- NH4HSO4 (upper Curie point; ferroelectric only between -119 and -3 C): ferroelectric Curie temperature (experimental) -3 °C
- Bi3TiNbO9 (Cmc21, approximate): ferroelectric Curie temperature (experimental) 930 °C
- PbNb2O6 (ceramic, orthorhombic, quenched): ferroelectric Curie temperature (experimental) 570 °C
- Ba(Ti0.85Zr0.15)O3 (ceramic): ferroelectric Curie temperature (experimental) 56 °C
- SbSI (approximate, in darkness): ferroelectric Curie temperature (experimental) 23 °C
- Ba0.95Ca0.05TiO3 (ceramic, with Co addition): ferroelectric Curie temperature (experimental) 105 °C
- BiFeO3 (R3c, powder, alpha-beta transition): ferroelectric Curie temperature (experimental) 830 °C
- BaTiO3 (ceramic): ferroelectric Curie temperature (experimental) 123 °C